Experimental results

## Cu(LaTa2O7)2 (powder, layered perovskite, as prepared by ion exchange, uncalcined)
Measured results
unit cell: a = 3.89 Å